Measured properties

Experiment gives FePO4(H2O)2 (strengite) a unit cell of a = 9.85 Å, b = 10.07 Å, c = 8.67 Å. Experiment gives Ta2O5 (tantite, triclinic) a unit cell of a = 3.8 Å, b = 3.79 Å, c = 35.74 Å. Experiments find that Pb5S2I6 (monoclinic) has a unit cell of a = 14.338 Å, b = 4.437 Å, c = 14.552 Å. Experiments find that MnSe (rock salt) has a unit cell of a = 5.459 Å. Experiment gives Cr17Co13 (sigma, tetragonal) a unit cell of a = 8.81 Å, c = 4.56 Å. Experiment gives InN (F-43m, zincblende) a unit cell of a = 4.97 Å. Experiments find that SrAl1.2HoSi2.8O1.2N5.8 (hexagonal) has a unit cell of a = 6.064 Å, c = 9.858 Å. Experiment gives ThGe2 (I41/amd, α (α-ThSi2 type)) a unit cell of a = 4.106 Å, c = 14.193 Å. Experiments find that Tl2AgBi(NO2)6 (J2_1 or related) has a unit cell of a = 11.06 Å. Experiments find that IrSi3 (Na3As type) has a unit cell of a = 4.35 Å. Experiment gives Na2Mg(SO4)2(H2O)4 (blödite) a unit cell of a = 11.03 Å, c = 5.49 Å. Experiment gives HgBa2CaCu2O6 (P4/mmm, Hg-1212) a unit cell of a = 3.859 Å. Experiments find that Er (α, hP2, 298 K) has a unit cell of a = 3.559 Å, c = 5.585 Å. Experiment gives Tl (hexagonal) a unit cell of a = 3.46 Å. Experiments find that Gd2Ni7 (hexagonal) has a unit cell of a = 4.953 Å, c = 24.21 Å. Experiment gives MgO (cubic substrate) a unit cell of a = 4.21 Å.